CdS (average of several experiments, no intralayer, with Ge) was studied experimentally, and its size of the valence band offset equals 1.72 eV.

SrTiO3 (film, MBE film, with GaN, GaN's edge is higher) was studied experimentally, and its size of the valence band offset equals 0.1 eV.

CdS (amorphous Si on cleaved CdS, staggered gaps, with Si, Si's edge is higher) was studied experimentally, and its size of the valence band offset equals 1.55 eV.

As measured, GaAs ((111) face, Ga-face (2x2) GaAs substrate, 13 A epitaxial Ge, with Ge) is found to have a size of the valence band offset of 0.5 eV.

AlAs (AlAs on Ge(100), with Ge) was studied experimentally, and its size of the valence band offset equals 0.78 eV.

Si3N4 (amorphous, film, (001) face, face is that of the Si substrate, with Si) was studied experimentally, and its size of the valence band offset equals 1.95 eV.

As measured, SiC (amorphous, film, both layers hydrogenated amorphous, stoichiometric SiC, approximate, with Si) is found to have a size of the valence band offset of 0.6 eV.

CdTe (with Ge, Ge's edge is higher) was studied experimentally, and its size of the valence band offset equals 0.88 eV.

As measured, HfO2 (ALD HfO2, with Al0.25Ga0.75N, Al0.25Ga0.75N's edge is higher) is found to have a size of the valence band offset of 0.9 eV.

ZnSe (Si overlayer on f substrate, with Si, Si's edge is higher) was studied experimentally, and its size of the valence band offset equals 1.25 eV.

As measured, CuInS2 (chalcopyrite, with CdS) is found to have a size of the valence band offset of 0.6 eV.

SrTiO3 ((001) face, face is that of the Si substrate, with Si) was studied experimentally, and its size of the valence band offset equals 2.12 eV.

As measured, InP (with In0.53Ga0.47As, 298 K) is found to have a size of the valence band offset of 0.345 eV.

As measured, SiC ((0001) face, 4H, type II, 8 degree miscut substrate, with ZnO) is found to have a size of the valence band offset of 1.61 eV.

As measured, Ge (polycrystal, polycrystalline Ge film on n-type and p-type Si, with Si) is found to have a size of the valence band offset of 0.4 eV.

Ge ((110) face, Ge grown on GaAs at 425 °C, with GaAs, Ge's edge is higher) was studied experimentally, and its size of the valence band offset equals 0.53 eV.

GaP (average of several experiments, no intralayer, with Si) was studied experimentally, and its size of the valence band offset equals 0.9 eV.

Al2O3 (film, ALD oxide, InGaAs strained on GaAs, with In0.25Ga0.75As, In0.25Ga0.75As's edge is higher) was studied experimentally, and its size of the valence band offset equals 3.86 eV.

Al0.3Ga0.7As (with GaAs, GaAs's edge is higher) was studied experimentally, and its size of the valence band offset equals 0.15 eV.

InP ((110) face, amorphous Ge on InP(110), with Ge, Ge's edge is higher) was studied experimentally, and its size of the valence band offset equals 0.64 eV.

As measured, Al2O3 (sapphire, MBE GaN on sapphire, with GaN, GaN's edge is higher) is found to have a size of the valence band offset of 1.7 eV.

As measured, Ge ((110) face, Ge grown on GaAs at 425 C, with GaAs) is found to have a size of the valence band offset of 0.53 eV.

LaScO3 (film, with Si) was studied experimentally, and its size of the valence band offset equals 2.5 eV.

TiO2 (film, with In0.53Ga0.47As, In0.53Ga0.47As's edge is higher) was studied experimentally, and its size of the valence band offset equals 2.5 eV.